Laboratory data

According to lab measurements, B (indirect, 298 K) has a band gap of 1.6 eV.
According to lab measurements, K1.46Sn3.09Bi7.45Se15 (approximate) has a band gap of 0.4 eV.
In the laboratory, ZnSnP2 (direct, 298 K) shows a band gap of 1.7 eV.
According to lab measurements, Ga0.83Al0.17As (film, direct, reflectivity, 300 K) has a band gap of 1.7 eV.
According to lab measurements, In2S3 (β, direct) has a band gap of 2.0 eV.
In the laboratory, Si (0 K value of a semi-empirical temperature fit, 0 K) shows a band gap of 1.2 eV.
According to lab measurements, CaTiO3 (perovskite) has a band gap of 3.6 eV.
According to lab measurements, HgI2 (approximate) has a band gap of 2.3 eV.
In the laboratory, GaN (film, direct, single-crystal film on sapphire, optical absorption edge) shows a band gap of 3.4 eV.
According to lab measurements, InSb (direct, 0 K) has a band gap of 0.2 eV.
According to lab measurements, LaAlO3 (amorphous) has a band gap of 5.6 eV.
In the laboratory, SnS shows a band gap of 1.0 eV.
According to lab measurements, AgCl (298 K) has a band gap of 3.2 eV.
In the laboratory, CaS (host of activated phosphor) shows a band gap of 4.8 eV.
According to lab measurements, Si (undoped, 298 K) has a band gap of 1.1 eV.
In the laboratory, Ga0.98In0.02As (film) shows a band gap of 1.4 eV.
According to lab measurements, Na3AgSnS4 (monoclinic) has a band gap of 2.7 eV.
In the laboratory, KBr (Fm-3m, NaCl structure, approximate value) shows a band gap of 7.5 eV.
In the laboratory, ZnAl2Se4 (I-4, direct, from A exciton series limit, E||c, excitonic reflection spectra, 10 K) shows a band gap of 3.7 eV.
In the laboratory, HgS (α (cinnabar, hexagonal)) shows a band gap of 2.1 eV.
According to lab measurements, ZnO (P63mc, film, wurtzite) has a band gap of 3.3 eV.
In the laboratory, ZnSiAs2 (I-42d, chalcopyrite, pseudodirect, 298 K) shows a band gap of 1.7 eV.
According to lab measurements, BaCdSnSe4 (orthorhombic) has a band gap of 1.8 eV.
According to lab measurements, InP (F-43m, sphalerite, 298 K) has a band gap of 1.3 eV.
According to lab measurements, ZnS (298 K) has a band gap of 3.8 eV.
In the laboratory, Si (low-temperature data where available) shows a band gap of 1.2 eV.
According to lab measurements, BN (hexagonal (h-BN)) has a band gap of 5.9 eV.
According to lab measurements, CdIn2S4 (indirect, reflectivity, 300 K) has a band gap of 2.2 eV.
According to lab measurements, MoO3 has a band gap of 3.5 eV.
According to lab measurements, BiOBr (PbFCl type, approximate) has a band gap of 2.5 eV.
According to lab measurements, GaN (P63mc, 2H, gap at Gamma, 2 K) has a band gap of 3.5 eV.
In the laboratory, TiO2 (film, ALD film, x in TiOx about 2) shows a band gap of 3.4 eV.